## TbNiGe (Pnma, TiNiSi type)
Experimental results
magnetic order: antiferromagnetic